Laboratory data

- PdSe2 (PdS2 type, four nearest coplanar Se, for Pd-Se): bond length (measured) 2.44 Å
- SbBr3 (orthorhombic, for Sb-Br): bond length (measured) 2.51 Å